Measured properties

By experiment, one obtains for Pb0.8Sn0.2Te (Fm-3m, NaCl type, 300 K) a zone-centre LO phonon of 120 cm⁻¹.